Laboratory data

- N2H5ClO4 (solid): formation enthalpy (experimental) -177 kJ/mol
- UN1.73 (α, 298.15 K): formation enthalpy (experimental) -398.5 kJ/mol
- KOH (crII, 298.15 K): formation enthalpy (experimental) -424.58 kJ/mol
- AgI: formation enthalpy (experimental) -63.18 kJ/mol
- Sn (Fd-3m, grey, relative to white Sn, 298 K): formation enthalpy (experimental) -2.19 kJ/mol
- Mg3(PO4)2 (298 K): formation enthalpy (experimental) -3780.7 kJ/mol
- Fe4N (298 K): formation enthalpy (experimental) -12 kJ/mol
- CdO: formation enthalpy (experimental) -261.1 kJ/mol
- EuC2: formation enthalpy (experimental) -37.9 kJ/mol
- TiNi (298 K): formation enthalpy (experimental) -67.8 kJ/mol
- LiI (298 K): formation enthalpy (experimental) -271 kJ/mol
- AsI3 (R-3, trigonal, D0_5 type, 298 K): formation enthalpy (experimental) -57.3 kJ/mol
- Fe2O3 (R-3c, hematite, 298 K): formation enthalpy (experimental) -824.4 kJ/mol
- AlCl3 (crystalline, anhydrous): formation enthalpy (experimental) -704.6 kJ/mol
- Ni(NO3)2 (298.15 K): formation enthalpy (experimental) -415 kJ/mol
- Pb0.3In0.7 (β, solid solution from solid In and solid Pb, 315 K): formation enthalpy (experimental) 1.13 kJ/mol